Values from experiment

As measured, ScSi1.66 (873 to 1173 K) is found to have a linear thermal expansion coefficient of 9 10⁻⁶/K.
Nb5Si3 (polymorph not clearly stated, along a, 300 K) was studied experimentally, and its linear thermal expansion coefficient equals 8.7 10⁻⁶/K.
As measured, La0.99Ca0.01Nb0.99Al0.01O4 (I41/a, tetragonal scheelite-type, average above the monoclinic-tetragonal transition; slightly oxygen-deficient (O4-delta)) is found to have a linear thermal expansion coefficient of 8.9 10⁻⁶/K.
As measured, SiC (cubic, whisker) is found to have a linear thermal expansion coefficient of 4.8 10⁻⁶/K.
As measured, CsCl (Pm-3m, CsCl type, 313 K) is found to have a linear thermal expansion coefficient of 53 10⁻⁶/K.
P (cubic, 293 to 313 K) was studied experimentally, and its linear thermal expansion coefficient equals 125 10⁻⁶/K.
Fe (293 to 473 K) was studied experimentally, and its linear thermal expansion coefficient equals 13.2 10⁻⁶/K.
As measured, Sr2Al2SiO7 is found to have a linear thermal expansion coefficient of 11.5 10⁻⁶/K.
As measured, Y2W3O12 (mean over range, average for anisotropic material, 15 to 1373 K) is found to have a linear thermal expansion coefficient of -7 10⁻⁶/K.
As measured, Ge0.2Se0.8 (amorphous) is found to have a linear thermal expansion coefficient of 26.4 10⁻⁶/K.
NaClO3 (305 K) was studied experimentally, and its linear thermal expansion coefficient equals 44.78 10⁻⁶/K.
SiO2 (amorphous, fused silica, fiber, nearly pure silica) was studied experimentally, and its linear thermal expansion coefficient equals 0.54 10⁻⁶/K.